According to lab measurements, CdTe (approximate) has a band gap of 1.6 eV.